Experimental results

Experiment gives C (graphite, liquid metal, with Ga, 1273 K) a work of adhesion of 0.16 J/m².